formula & method & formation enthalpy [kcal/mol] \\
\hline
IBr (from solid iodine and liquid bromine) & experiment & -2.5 \\
NaNO3 & experiment & -110.7 \\
S (monoclinic, relative to rhombic sulfur, 298 K) & experiment & 0.075 \\
La(IO3)3 (298 K) & experiment & -334 \\
UO3 (298 K) & experiment & -291.6 \\
NbCo3 (298 K) & experiment & -14.1 \\
FeI2 (298 K) & experiment & -27.8 \\
SrO2 & experiment & -151.71 \\
TmOCl (298 K) & experiment & -236 \\
BaTe & experiment & -59 \\
Cd3P2 (298 K) & experiment & -27.4 \\
BaCN2 (298 K) & experiment & -63.6 \\
MoB2 (298 K) & experiment & -23 \\
TiCl2 (298 K) & experiment & -114 \\
CdBr2 (298 K) & experiment & -75.35 \\
CoP (298 K) & experiment & -30 \\
NaPO3 (298 K) & experiment & -288.6 \\
NaNO3 & experiment & -111 \\
MgAl2O4 (298 K) & experiment & -548.76 \\
RbBH4 & experiment & -59 \\
Ca2SiO4 (γ, 298 K) & experiment & -539 \\
SnO2 (298 K) & experiment & -138.7 \\
FeVO4 (298 K) & experiment & -277.72 \\
Ba(ClO4)2(N2H4) & experiment & -180.96 \\